Values from experiment

| composition | magnetic order, lab-measured |
|---|---|
| Tb3Co11B4 (P6/mmm) | ferrimagnetic |
| ThCo5 (P6/mmm) | ferromagnetic |
| Cr0.9611Mo0.0389 (polycrystal) | antiferromagnetic |
| TbFeO3 (Fe sublattices slightly canted, Tb collinear, below 10 K) | antiferromagnetic |
| UGeS | antiferromagnetic |
| Cr0.22(Bi0.35Sb0.65)1.78Te3 (film, 5 quintuple layers thick, on sapphire (0001), 1.5 K) | ferromagnetic |
| YBa2(Cu0.984Fe0.016)3O6 (Cu(2) layers stacked with doubled c-axis magnetic cell) | antiferromagnetic |
| BiFeO3 (trigonal) | antiferromagnetic |